Reported measurements

When Gd3Fe4AlO12 (garnet) is measured, the Curie temperature is 426 K.
Researchers measured Pr0.15La0.35Ca0.16Sr0.34CoO3 (rhombohedral perovskite) and found that its Curie temperature is 236 K.
When Ni3Al (Pm-3m, Cu3Au type) is measured, the Curie temperature is 42 K.
When EuRu4Sb12 (polycrystal, filled skutterudite) is measured, the Curie temperature is 3.3 K.
When La(Fe0.807Si0.193)13 is measured, the Curie temperature is 262 K.
When Ho3Al2 is measured, the Curie temperature is 33 K.
Researchers measured Th0.6U0.4Co2Si2 (I4/mmm, polycrystal, ThCr2Si2 type, Co moments order; U moments order antiferromagnetically at lower temperature) and found that its Curie temperature is 205 K.
When Tb (first-order transition from helical antiferromagnet) is measured, the Curie temperature is 222 K.
When GdRu2 (Laves phase) is measured, the Curie temperature is 70 K.
Researchers measured Ba2FeReO6 (polycrystal, cubic double perovskite) and found that its Curie temperature is 315 K.
Researchers measured Co2TiSn and found that its Curie temperature is 359 K.
When Li0.45Mn0.35Fe2.2O4 (ceramic) is measured, the Curie temperature is 807 K.
When Pd2MnGe (Fm-3m, L2_1, additional phase present) is measured, the Curie temperature is 170 K.
When CoFe2O4 (ceramic) is measured, the Curie temperature is 784 K.
Researchers measured Ba2MnReO6 and found that its Curie temperature is 105 K.
Researchers measured Sr2Zn2Fe28O46 (X-type hexaferrite) and found that its Curie temperature is 703 K.
When LuFe3 is measured, the Curie temperature is 526 K.
Researchers measured HoN (Fm-3m, powder, NaCl type) and found that its Curie temperature is 18 K.
Researchers measured Tb and found that its Curie temperature is 224 K.
When La1.2Sr1.5Ca0.3Mn1.99Cu0.01O7 (I4/mmm, ceramic, Sr3Ti2O7 type, approximate, 3D ordering; in-plane ferromagnetic ordering already below about 270 K) is measured, the Curie temperature is 45 K.
Researchers measured Dy0.36Er0.24Gd0.4Co2 (Fd-3m, C15, upper of two magnetic transitions) and found that its Curie temperature is 264 K.
When BiMnO3 (perovskite) is measured, the Curie temperature is 103 K.
Researchers measured Mn0.035Ge0.965 (film, epitaxial single-crystal film, highest value reported) and found that its Curie temperature is 116 K.
Researchers measured PrFe4Sb12 (filled skutterudite) and found that its Curie temperature is 5 K.